CdTe | experimental | zone-centre TO phonon 138 cm⁻¹
ZnO (A1) | experimental | zone-centre TO phonon 381 cm⁻¹
TlCl (table mostly at 300 K) | experimental | zone-centre TO phonon 63.7 cm⁻¹
GaSb (ZnS structure, 4 K) | experimental | zone-centre TO phonon 231 cm⁻¹
NaF (film, 298 K) | experimental | zone-centre TO phonon 246.5 cm⁻¹
SiC (α, wurtzite, A1 (E parallel to c)) | experimental | zone-centre TO phonon 788 cm⁻¹
C (Fd-3m, diamond, Raman line, TO and LO degenerate at zone centre) | experimental | zone-centre TO phonon 1332.9 cm⁻¹
Si (Fd-3m, diamond, degenerate with LO) | experimental | zone-centre TO phonon 520 cm⁻¹
LiI | experimental | zone-centre TO phonon 144 cm⁻¹
C (Fd-3m, film, diamond, CVD film on Cu/TiC-coated steel and Si, possibly strained) | experimental | zone-centre TO phonon 1333 cm⁻¹